composition & method & melting point [K] \\
\hline
KNiF3 (perovskite) & experiment & 1403 \\